Reported measurements

Q: What refractive index has been measured for CuCl (at 589 nm, 298 K)?
A: 1.9.

Task: give the experimental result for K0.016Na0.87Ca0.114Al1.114Si2.886O8 (at 589 nm, plagioclase, natural, unheated, middle principal value).
Answer: refractive index 1.5

Q: What refractive index has been measured for CsI (nominal value for 0.25-60 um passband)?
A: 1.7.

Task: give the experimental result for MgSiO3 (at 589 nm, enstatite, middle principal value).
Answer: refractive index 1.6

Task: give the experimental result for Ti3O5 (at 589 nm, anosovite, least principal value).
Answer: refractive index 2.2

Task: give the experimental result for LiNbO3 (average over directions).
Answer: refractive index 2.3

Task: give the experimental result for SrCO3 (at 589 nm, strontianite, middle principal value).
Answer: refractive index 1.7

Task: give the experimental result for AgCl (Fm-3m, at 589 nm, rocksalt).
Answer: refractive index 2.1

Q: What refractive index has been measured for Al2O3 (R-3c, at 694 nm, ruby, doped with 1.6e19 cm-3 Cr3+, 300 K)?
A: 1.8.

Q: What refractive index has been measured for MgSeO4(H2O)6 (C2/c, at 589 nm, least principal value)?
A: 1.5.

Task: give the experimental result for CaU2Si6O19(H2O)5 (at 589 nm, haiweeite, least principal value).
Answer: refractive index 1.6

Task: give the experimental result for CaZrSi3O9(H2O)3 (R32, at 589 nm, calciohilairite, along c).
Answer: refractive index 1.6

Q: What refractive index has been measured for MgSO4(H2O)3 (at 589 nm, greatest principal value)?
A: 1.5.

Q: What refractive index has been measured for KH2PO4 (KDP, in the basal plane)?
A: 1.5.

Task: give the experimental result for ZnCl2 (at 589 nm, uniaxial).
Answer: refractive index 1.7

Task: give the experimental result for ZnF2(Pb5(CrO4)3SiO4)2 (P1, at 589 nm, hemihedrite, middle principal value, 298 K).
Answer: refractive index 2.3